composition & method & activation energy of ionic conduction [kcal/mol] \\
\hline
Cu2HgI4 (for Cu) & experiment & 9 \\
MoO3 (from conductivity times temperature) & experiment & 20.3 \\